{"formula": "Mn0.925Mg0.075PS3", "source": "experimental", "magnetic order": "antiferromagnetic"}
{"formula": "RhMn0.8Bi0.2", "source": "experimental", "magnetic order": "ferromagnetic"}
{"formula": "Cu2Mn1.2In0.8 (Heusler)", "source": "experimental", "magnetic order": "ferromagnetic"}
{"formula": "Sr3Mn2O7 (I4/mmm, powder, n=2 Ruddlesden-Popper, G-type, moment along c)", "source": "experimental", "magnetic order": "antiferromagnetic"}